Experiments find that Cu3(CO3)2(OH)2 (P21/c, azurite, specific gravity) has a density of 3.8 g/cm³.

Experiments find that LiCdBO3 (P6/m, β, hexagonal) has a density of 4.46 g/cm³.

Experiments find that BaH2 (printed as specific gravity, 273 K) has a density of 4.21 g/cm³.

Experiments find that CdEr2S4 (Fd-3m, spinel, calculated from lattice parameter) has a density of 5.47 g/cm³.

Experiment gives NaBH3CN a density of 1.2 g/cm³.

Experiments find that Yb (β) has a density of 6.54 g/cm³.

Experiments find that FeSb2O4 (schafarzikite) has a density of 5.53 g/cm³.

Experiments find that CdEr2S4 (Fd-3m, spinel, X-ray density) has a density of 5.47 g/cm³.

Experiments find that Ti (P63/mmc, hcp) has a density of 4.49 g/cm³.

Experiment gives SiC (ceramic, hot-pressed) a density of 3.21 g/cm³.

Experiment gives NH4V(SO4)2(H2O)12 a density of 1.683 g/cm³.

Experiments find that Zr (at STP) has a density of 6.506 g/cm³.

Experiments find that CuS (P63/mmc, covellite, natural, 0.05% Fe, 0.07% silica) has a density of 4.683 g/cm³.

Experiments find that FeAsO4(H2O)2 (scorodite, printed as specific gravity) has a density of 3.2 g/cm³.

Experiment gives Ca10B2Si8O29(H2O)12.5 (oyelite, orthorhombic) a density of 2.659 g/cm³.

Experiments find that Fe2O3 (maghemite) has a density of 5 g/cm³.

Experiments find that NiSO4 (orthorhombic, 298 K) has a density of 4.01 g/cm³.

Experiment gives SiO2 (powder, cristobalite) a density of 2.35 g/cm³.

Experiments find that CeO2 (ceramic, listed as bulk density) has a density of 7.3 g/cm³.

Experiments find that SrB6O10(H2O)4 (tunellite) has a density of 2.4 g/cm³.

Experiments find that Cu0.951Zn0.049 (Fm-3m, α (fcc)) has a density of 8.86 g/cm³.

Experiment gives NiS (hexagonal, 298 K) a density of 5.5 g/cm³.

Experiment gives Y3Al5O12 (Ia-3d, garnet, Nd-doped) a density of 4.55 g/cm³.

Experiment gives Mo3Al8 (monoclinic, phase stable above 1403 K) a density of 5.049 g/cm³.

Experiments find that (NH4)2MnCl4(H2O)2 (P42/mnm, K2CuCl4(H2O)2 type, tetragonal, 298 to 301 K) has a density of 1.913 g/cm³.

Experiment gives Ir (printed as specific gravity) a density of 22.65 g/cm³.

Experiments find that Zr (P63/mmc, hcp, 293 K) has a density of 6.57 g/cm³.

Experiment gives Tb (293 K) a density of 8.272 g/cm³.

Experiment gives Al2O3 (ceramic, under 1% porosity) a density of 3.9 g/cm³.

Experiment gives Li2Sr6CdSn4S16 (cubic) a density of 3.774 g/cm³.

Experiments find that Er2S3 (monoclinic, 298 K) has a density of 6.07 g/cm³.

Experiments find that WCl6 (P-3m1) has a density of 3.52 g/cm³.